Values from experiment

## YBa2Cu3O6.91 (Pmmm, orthorhombic, Ba-O(3), for Ba-O)
Measured results
bond length: 2.976 Å

## AlOOH (Cmcm, γ, boehmite, mean over distorted octahedron, for Al-O)
Measured results
bond length: 1.91 Å